Values from experiment

Experiment gives BaCsP3O9(H2O)1 a monoclinic angle β of 101.16 °.
Experiment gives CoAs2 (Co-safflorite, monoclinic deformed marcasite, 299 K) a monoclinic angle β of 90.45 °.
Experiment gives Ni2(OH)3I (botallackite type) a monoclinic angle β of 94.53 °.
Experiments find that Zr0.91Ce0.09O2 (ceramic, monoclinic, nominal composition, coexisting with tetragonal phase, 298 K) has a monoclinic angle β of 98.938 °.
Experiment gives Ga3LaSnS7 (monoclinic) a monoclinic angle β of 115.69 °.
Experiment gives Pb2O3 (monoclinic) a monoclinic angle β of 82 °.
Experiments find that NaCaAlF6(H2O) (thomsenolite) has a monoclinic angle β of 96.4 °.
Experiment gives Al2PO4(OH)3 (augelite) a monoclinic angle β of 112.3 °.